Laboratory data

compound, source, density [g/cm³]
"Ar (solid, 4 K)", measured, 1.73